Reported measurements

When Ge (diamond structure, 298 K) is measured, the hole mobility is 1800 cm²/(V s).
Researchers measured InP (4.3e+18 carriers per cm³, p-type, Zn-doped, 300 K) and found that its hole mobility is 54.3 cm²/(V s).
When CrSi2 (4e+20 carriers per cm³, p-type, Hall, 298 K) is measured, the hole mobility is 14 cm²/(V s).
Researchers measured CdTe (F-43m, zincblende, 300 K) and found that its hole mobility is 80 cm²/(V s).